In the laboratory, Zr (β, chemical diffusion, solid solution range, for O, 1322 to 1473 K) shows an activation energy of diffusion of 172 kJ/mol.
According to lab measurements, Ag (for Ru, 1066 to 1219 K) has an activation energy of diffusion of 276 kJ/mol.
According to lab measurements, Ni (fcc, for H) has an activation energy of diffusion of 36 kJ/mol.
According to lab measurements, In (polycrystal, for Tl, 323 to 428 K) has an activation energy of diffusion of 65 kJ/mol.
In the laboratory, Sc (polycrystal, α, for Fe, 1241 to 1528 K) shows an activation energy of diffusion of 54 kJ/mol.
In the laboratory, Li (for Li) shows an activation energy of diffusion of 54 kJ/mol.
In the laboratory, Fe (α, control samples without ultrasound, for C) shows an activation energy of diffusion of 92 kJ/mol.
According to lab measurements, Cu (for S, 1023 to 1273 K) has an activation energy of diffusion of 206 kJ/mol.